ThC2 has no band gap: it is a metal. B6Th is a metal, with no band gap.